formula	elastic constant C11 (lab-measured) [GPa]
Mg2SiO4 (Fd-3m, ringwoodite, adiabatic, 298 K)	327
Ti (P63/mmc, hcp, 73 K)	174.9
Be (P63/mmc, hcp, 298 K)	292.3
Si (cubic, 298 K)	166
KCl (298 K)	40.5
SiO2 (β, hexagonal, adiabatic, high-temperature phase)	117
LiF (Fm-3m, NaCl structure, adiabatic, 298 K)	113.55
MgO (Fm-3m, periclase (rocksalt), adiabatic, 298 K)	297.9
ZnS (300 K)	98.1
Y3Fe5O12 (Ia-3d, garnet, 298 K)	269
NH4H2PO4 (273 K)	71
Ti0.7163Cr0.2837 (Im-3m, β (bcc), brine quenched, 298 K)	159.1
Na0.47Ca0.53Al1.53Si2.47O8 (plagioclase, natural An53, finely twinned, treated as monoclinic, X=a Y=b Z=c*)	97
Ti0.615V0.385 (bcc)	148.96
Cu2O (cubic)	121
Au (isothermal, 293 K)	186.3